Laboratory data

In the laboratory, Sr0.35Ba0.65Nb2O6 (undoped, a and b refined separately) shows a unit cell of a = 12.48 Å, b = 12.48 Å, c = 3.96 Å. In the laboratory, La2Ti2O7 (298 K) shows a unit cell of a = 13.02 Å, b = 5.55 Å, c = 7.82 Å. In the laboratory, CuPb(TeO3)2 (cubic) shows a unit cell of a = 12.51 Å. According to lab measurements, BaAl2Si2O8 (paracelsian, given as a sin beta, beta 90±0.5 deg) has a unit cell of a = 9.08 Å.